[measured] Y9Co7 (approximate): superconducting temperature = 3 K
[measured] NbC0.3N0.7 (maximum reported value): superconducting temperature = 18 K
[measured] C8K: superconducting temperature = 0.14 K
[measured] TiO (Fm-3m, NaCl type): superconducting temperature = 2 K
[measured] La0.2Ce0.2Pr0.2Nd0.2Sm0.2O0.5F0.5BiS2 (P4/nmm, layered P4/nmm): superconducting temperature = 4.3 K
[measured] ErRh4B4 (reentrant, superconductivity destroyed below about 1 K): superconducting temperature = 8.6 K
[measured] Sr0.6K0.4Fe2As2 (I4/mmm, polycrystal, ThCr2Si2 type, zero resistance): superconducting temperature = 33 K
[measured] LaMo6S8 (Chevrel, approximate): superconducting temperature = 6.5 K
[measured] Tl (pure crystalline metal): superconducting temperature = 2.4 K
[measured] YBa2Cu3O7 (film, transition midpoint, 1 um film on SrTiO3): superconducting temperature = 92 K
[measured] Ti82.5Nb10Sn2.5U5 (cold-worked wire, quenched from 950 C before final working): superconducting temperature = 3.8 K
[measured] Nb (film, 7.5 nm thick granular sputtered film on sapphire, zero field): superconducting temperature = 1.9 K
[measured] Nb5Ga3 (tetragonal): superconducting temperature = 1.4 K
[measured] NbC0.881 (cubic): superconducting temperature = 4.2 K
[measured] Nb (bcc, approximate): superconducting temperature = 9 K
[measured] Bi2Sr2CuO6 (Bi2201, orthorhombic): superconducting temperature = 9 K